Going from lithium orthothiostannate (Li4SnS4) to lithium iodate, the forbidden gap rises from 3.54 eV to 4.37 eV.